Values from experiment

| compound | activation energy of diffusion [kJ/mol], experimental |
|---|---|
| Fe (α (bcc), for N) | 76 |
| Si (Fd-3m, diamond cubic, for Si) | 496 |
| Pr (polycrystal, α, for Fe, 885 to 1060 K) | 39.4 |
| Ge (for Ni, 900 to 1200 K) | 87 |
| Al (for Cu, 594 to 928 K) | 136 |
| Fe (α, for Fe) | 249 |
| Al2O3 (polycrystal, for Ce, 1473 to 1773 K) | 464 |
| Fe0.985Cr0.015 (for Fe, 953 to 1093 K) | 252.5 |